Laboratory data

Researchers measured Nb (isothermal, 298 K) and found that its bulk modulus is 170 GPa. Researchers measured Mg2SiO4 (Fd-3m, ringwoodite, adiabatic, hydrous with 2.50 wt% H2O) and found that its bulk modulus is 161 GPa. Researchers measured MgAl2O4 (adiabatic, 300 K) and found that its bulk modulus is 210 GPa. When CaF2 is measured, the bulk modulus is 77 GPa. Researchers measured Al (polycrystal, worked) and found that its bulk modulus is 75 GPa. When H2O (P63/mmc, ice Ih, isothermal, corrected from adiabatic data, 257 K) is measured, the bulk modulus is 8.7 GPa. Researchers measured C (Fd-3m, diamond) and found that its bulk modulus is 460 GPa. When Fe (α, adiabatic, 298 K) is measured, the bulk modulus is 167 GPa.